| Compound | Forbidden gap (eV) |
|---|---|
| osmium sesquisilicide (Os2Si3) | 2.3 |
| silicon diphosphide | 2.0 |